## Hg4Cl2O3 (kleinite)
Measured results
density: 7.93 g/cm³

## CdGeP2 (298 K)
Measured results
density: 4.66 g/cm³

## SnO2 (cassiterite, gem-quality mineral)
Measured results
density: 6.99 g/cm³

## NaAlZr(PO4)2(OH)2(H2O) (wycheproofite, measured specific gravity)
Measured results
density: 2.83 g/cm³